Measured properties

[experimental] Ti (polycrystal, 103 K): thermal conductivity = 31 W/(m K)
[experimental] Bi0.5Sb1.5Te3 (total, before nanostructuring, 473 K): thermal conductivity = 1.9 W/(m K)
[experimental] Ir0.5Rh0.5Sb3 (skutterudite): thermal conductivity = 9 W/(m K)
[experimental] Cr2AlC (lattice part, 300 K): thermal conductivity = 9 W/(m K)
[experimental] U: thermal conductivity = 33.1 W/(m K)
[experimental] MoS2 (film, 4 layers, exfoliated, in the basal plane, 300 K): thermal conductivity = 60.3 W/(m K)
[experimental] LiNbO3 (R3c, congruent composition, Li/Nb = 0.944, 298 K): thermal conductivity = 3.92 W/(m K)
[experimental] Sn (β): thermal conductivity = 64.9 W/(m K)